Experimental results

composition	refractive index (measured)
Ba2NaNb5O15 (at 514.5 nm, orthorhombic, along a, 298 K)	2.3767
Ge (at 1240 nm, bulk sample)	4.27
Si (infrared, 1.5-13 um and beyond 30 um window range)	3.4
CuCl (at 5000 nm)	1.92
Y0.8Nb0.2O1.7 (ceramic, at 587.6 nm)	2.04
Na2Cu(CO3)2(H2O)3 (at 589 nm, chalconatronite, least principal value)	1.483
AlN (film, at 550 nm, sputtered at 100% nitrogen, 298 K)	2.02
Ca2SiO4 (at 589 nm, γ, least principal value)	1.642
NH4H2PO4 (at 265 nm, in the basal plane, 293 K)	1.59
Cs2Cu(SO4)2(H2O)6 (at 434 nm, least principal value)	1.5159
PbS (at 413.3 nm)	3.88
InP (at 4131 nm)	3.089
Ca3V10O28(H2O)17 (at 589 nm, pascoite, least principal value)	1.775
Al2O3 (gamma)	1.7
ZnTe (film, at 550 nm, wavelength approximate)	2.8
CaCO3 (Pnma, at 589 nm, aragonite, E parallel to b axis, greatest principal value)	1.686
Al (film, at 950 nm, evaporated on glass, annealed or aged)	1.75
LaBO3 (at 589 nm, greatest principal value)	1.882
MnBO3H (at 589 nm, sussexite, middle principal value)	1.728
SiO2 (amorphous, film, PECVD film, approximate)	1.45
CuCl (at 3390 nm)	1.91
As8Se92 (amorphous, glass)	2.48
Si3N4 (P31c, polycrystal, α, in the basal plane)	2.03
KBr (at 589 nm)	1.5581
Zn (P63/mmc, at 589 nm, hcp)	1.96
ZrSiO4 (at 589 nm, zircon, natural, 1.3 wt% HfO2, along c)	1.96
Bi2O3 (film, approximate, reactively sputtered film, visible)	2.45
MgSO4(H2O)5 (at 589 nm, triclinic (pentahydrite), middle principal value)	1.491
Co(NH3)4(NO2)2NO3 (cis isomer, least principal value)	1.643
Li1.12Na0.05Mg6.52Si7.93O21.91F2.09 (at 589 nm, proto-amphibole, orthorhombic, greatest principal value)	1.5928
CuAlSe2 (at 500 nm, in the basal plane)	2.7794
Pb5(VO4)3Cl (at 691 nm, vanadinite, along c)	2.313